In the laboratory, ZnTe (in the THz range) shows a refractive index of 3.2. In the laboratory, NH4F (P63mc, at 589 nm, wurtzite (B4), in the basal plane) shows a refractive index of 1.3. In the laboratory, GaAs (at 10600 nm, cubic (-43m)) shows a refractive index of 3.3. In the laboratory, Cr (film, at 500 nm, 900 A thick film) shows a refractive index of 3.2. In the laboratory, CaSO4(H2O)2 (at 589 nm, gypsum, average for natural mineral, middle principal value) shows a refractive index of 1.5. In the laboratory, Be2(BO3)(OH) (Pbca, at 589 nm, hambergite, least principal value) shows a refractive index of 1.5. In the laboratory, Na0.825Ca0.172K0.003Al1.172Si2.828O8 (at 589 nm, oligoclase, natural, middle principal value) shows a refractive index of 1.5. According to lab measurements, Mg3F2SiO4 (at 589 nm, greatest principal value) has a refractive index of 1.6.